GeO2 (amorphous, vitreous, for He) by measurement -> diffusion prefactor D0 6.1e-06 cm²/s
Cu (dilute, for Zn, 878 to 1323 K) by measurement -> diffusion prefactor D0 0.34 cm²/s
SiC (α, n-type, for Al, 2223 to 2673 K) by measurement -> diffusion prefactor D0 8 cm²/s
Si (interstitial, for Na) by measurement -> diffusion prefactor D0 0.002 cm²/s